Laboratory data

Researchers measured CsI (Pm-3m, CsCl type, calorimetric) and found that its Debye temperature is 120 K.